Experimental results

## KCl (Fm-3m, rock salt, from room-temperature elastic constants, Hill average, elastic, 297 K)
Measured results
Debye temperature: 230 K

## Co (hex)
Measured results
Debye temperature: 385 K

## H2 (solid, orthohydrogen, calorimetric)
Measured results
Debye temperature: 105 K

## Bi2Sr2CaCu2O8 (low-temperature limit, calorimetric)
Measured results
Debye temperature: 240 K

## Ag (from elastic constants at low temperatures, elastic)
Measured results
Debye temperature: 235 K

## Ba8Au5Si41 (type-I clathrate)
Measured results
Debye temperature: 290 K

## Sn (β, elastic, 0 K)
Measured results
Debye temperature: 201 K

## Cr (from specific heat near T = half the Debye temperature, calorimetric)
Measured results
Debye temperature: 430 K

## Hf0.5Zr0.5V2 (Laves phase, calorimetric)
Measured results
Debye temperature: 197 K

## W0.85Re0.15 (Im-3m, A2 (bcc), low-temperature limit, calorimetric)
Measured results
Debye temperature: 365 K

## Y3Ga5O12 (Ia-3d, garnet, elastic)
Measured results
Debye temperature: 585 K

## Nb (for T near half the Debye temperature, calorimetric)
Measured results
Debye temperature: 265 K